Laboratory data

| composition | superconducting temperature [K], experimental |
|---|---|
| V3Ga (Pm-3n, A15) | 17 |
| NbN (film, 4 nm thick film on R-plane sapphire, 10 nm AlN cap deposited at 170 C) | 11.6 |
| Bi2Sr2CaCu2O8 (optimally doped, oxygen content 8-delta) | 95 |
| Pr0.88LaCe0.12CuO4 (electron-doped, oxygen-deficient (O4-y)) | 24 |
| Mo0.61C0.39 (η, hexagonal, onset; nominal composition) | 8.05 |
| BaPbO3 | 0.45 |
| TlSr0.8Ba0.2LaCuO5 (P4/mmm, ceramic) | 44 |
| Nb3Ge (Pm-3n, film, A15, onset, approximate, about 26 at% Ge) | 21 |
| Tl2Ba2Ca2Cu3O10 (approximate, ideal formula) | 120 |
| KBi2 (Fd-3m, C15) | 3.6 |
| NbSe2 (trigonal prismatic polymorph) | 7.2 |
| Tl2Ba2CuO6 | 85 |
| CuRh2S4 (Fd-3m, spinel) | 4.7 |
| Er2Ba4Cu7O15 (Cmmm, 247, maximum Tc; O15-delta) | 55 |
| Ta0.18Nb0.18Hf0.88Zr0.88Ti0.88 (Im-3m, film, bcc) | 2.8 |
| Tl0.5Pb0.5Sr2CaCu2O7 (powder) | 65 |